Reported measurements

formula, source, monoclinic angle β [°]
CaNiSi2O6 (clinopyroxene), lab-measured, 106